formula	unit cell (measured)
KNbO3 (tetragonal perovskite)	a = 3.997 Å
LiZnN (antifluorite type)	a = 4.88 Å
Ni10P3Sn (T1, Ni10P3Sn type)	c = 9.611 Å
Ge4La3Ni4 (U3Ni4Si4 type)	a = 4.223 Å, b = 4.229 Å, c = 24.156 Å